Experimental results

Experiments find that Mn0.50Rh0.50 (for Mn) has an effective paramagnetic moment of 3.8 μB.

Experiments find that TbFe4P12 (Im-3, filled skutterudite, for Tb) has an effective paramagnetic moment of 9.5 μB.

Experiments find that CePt2Sn2 (for Ce) has an effective paramagnetic moment of 2.6 μB.

Experiment gives CePdIn (Fe2P type, for Ce) an effective paramagnetic moment of 2.6 μB.

Experiment gives MnSe (F-43m, β, zincblende, for Mn) an effective paramagnetic moment of 5.4 μB.

Experiment gives MnB2 (for Mn) an effective paramagnetic moment of 2.3 μB.

Experiments find that Tb0.8Gd0.2Al2 (average per rare-earth atom) has an effective paramagnetic moment of 9.4 μB.

Experiment gives LaSrFe0.4Ni0.6O4 (powder, K2NiF4 type, average over Fe and Ni, fit above 300 K) an effective paramagnetic moment of 4.8 μB.

Experiment gives MnCl3 (for Mn) an effective paramagnetic moment of 5.2 μB.

Experiments find that MoCl5 (for Mo) has an effective paramagnetic moment of 1.7 μB.

Experiments find that Cs2NaPuCl6 (Curie-Weiss fit above 25 K, for Pu) has an effective paramagnetic moment of 1.2 μB.

Experiment gives MnONO3 (for Mn, 295 K) an effective paramagnetic moment of 4.5 μB.

Experiments find that MnSb2O6 (powder, metastable trigonal P31m, for Mn, 200 to 300 K) has an effective paramagnetic moment of 5.9 μB.

Experiments find that Rb2VF6 (for V) has an effective paramagnetic moment of 2 μB.

Experiment gives NdTi2Al20 (Fd-3m, CeCr2Al20 type, fit above 200 K, for Nd, along [110]) an effective paramagnetic moment of 4 μB.

Experiment gives Er (polycrystal, for Er) an effective paramagnetic moment of 9.8 μB.

Experiments find that EuZn2As2 (polycrystal, Curie-Weiss fit, 10-300 K, for Eu) has an effective paramagnetic moment of 7.1 μB.

Experiment gives NdSb (Fm-3m, cubic, for Nd) an effective paramagnetic moment of 3.8 μB.

Experiment gives CrTi2Se4 (for Cr) an effective paramagnetic moment of 4 μB.

Experiments find that Co(NO3)2(H2O)6 (for Co) has an effective paramagnetic moment of 4.6 μB.

Experiments find that Er (powder, from Curie-Weiss region at higher temperatures, for Er) has an effective paramagnetic moment of 9.5 μB.

Experiments find that DyCo4B4 (for Dy) has an effective paramagnetic moment of 11 μB.

Experiments find that MnAu3 (orthorhombic, approximate, fit above 150 K, for Mn) has an effective paramagnetic moment of 4.2 μB.

Experiment gives GdRu4P12 (Im-3, filled skutterudite, per formula unit, one rare-earth atom, for Gd) an effective paramagnetic moment of 8 μB.

Experiment gives NdNi0.67Si1.33 (P6/mmm, AlB2 type, for Nd) an effective paramagnetic moment of 3.7 μB.

Experiments find that TbNi12B6 (for Tb) has an effective paramagnetic moment of 10 μB.

Experiments find that Mn5Si3 (P63/mcm, hexagonal, for Mn) has an effective paramagnetic moment of 4 μB.

Experiment gives K2MnF4 (for Mn, 298 K) an effective paramagnetic moment of 6 μB.

Experiment gives CuFe0.5Ge0.5S2 (I-42m, briartite, for Fe) an effective paramagnetic moment of 4.9 μB.

Experiments find that CePtAl2 (Cmcm, polycrystal, MgCuAl2 type, fit above 100 K, for Ce) has an effective paramagnetic moment of 2.4 μB.

Experiment gives RbO2 (per O2- ion, for O, 293 K) an effective paramagnetic moment of 1.9 μB.

Experiment gives Tm2(SO4)3(H2O)8 (for Tm) an effective paramagnetic moment of 7.2 μB.